{"formula": "AgBr (non-collinear interstitialcy, for Ag)", "source": "measured", "interstitial migration energy [eV]": 0.28}
{"formula": "Si (non-equilibrium interstitial impurity from ion implantation, for B)", "source": "measured", "interstitial migration energy [eV]": 0.62}
{"formula": "Cu (Fm-3m, fcc, for Cu)", "source": "measured", "interstitial migration energy [eV]": 0.12}
{"formula": "PbF2 (β, for F)", "source": "measured", "interstitial migration energy [eV]": 0.48}
{"formula": "CaF2 (Fm-3m, fluorite, for F)", "source": "measured", "interstitial migration energy [eV]": 0.79}
{"formula": "ZnO (P63mc, wurtzite, for Zn)", "source": "measured", "interstitial migration energy [eV]": 0.55}
{"formula": "SrF2 (Fm-3m, fluorite, for F)", "source": "measured", "interstitial migration energy [eV]": 0.75}
{"formula": "Si (split interstitial, for Si)", "source": "measured", "interstitial migration energy [eV]": 0.85}
{"formula": "Ge (p-type, electron-irradiated, long-range anneal of positively charged self-interstitial, for Ge, 200 K)", "source": "measured", "interstitial migration energy [eV]": 0.4}
{"formula": "Si (indirect, from kick-out model analysis, for Si)", "source": "measured", "interstitial migration energy [eV]": 1.2}
{"formula": "BaF2 (for F)", "source": "measured", "interstitial migration energy [eV]": 0.77}
{"formula": "Fe (bcc, carbon interstitial jump, trace carbon, for C)", "source": "measured", "interstitial migration energy [eV]": 0.92}